Reported measurements

As measured, BaBr2 (298.15 K) is found to have a standard entropy of 148.5 J/(mol K). MnB (298 K) was studied experimentally, and its standard entropy equals 32.4 J/(mol K). As measured, Li3N is found to have a standard entropy of 63 J/(mol K). As measured, CaSO4(H2O)0.5 (β-hemihydrate, 298 K) is found to have a standard entropy of 134.3 J/(mol K). As measured, Ca3Ti2O7 (298 K) is found to have a standard entropy of 234.7 J/(mol K). As measured, BaCl2 (298 K) is found to have a standard entropy of 125 J/(mol K). As measured, TiO (298 K) is found to have a standard entropy of 34.85 J/(mol K). H4SiO4 (298.15 K) was studied experimentally, and its standard entropy equals 190 J/(mol K). As measured, LiBr(H2O)2 is found to have a standard entropy of 162 J/(mol K). Cu2S (α, 298 K) was studied experimentally, and its standard entropy equals 120.75 J/(mol K). Fe2TiO4 (titanomagnetite, 298 K) was studied experimentally, and its standard entropy equals 168.9 J/(mol K). As measured, GaI3 (Cmcm, 298.15 K) is found to have a standard entropy of 203.8 J/(mol K). H4SiO4 (298 K) was studied experimentally, and its standard entropy equals 192.46 J/(mol K). Tl (P63/mmc, α, 298 K) was studied experimentally, and its standard entropy equals 64.4 J/(mol K). As measured, Zr (P63/mmc, α, hcp, 298.15 K) is found to have a standard entropy of 38.869 J/(mol K). As (α (metallic), 298.15 K) was studied experimentally, and its standard entropy equals 35.1 J/(mol K).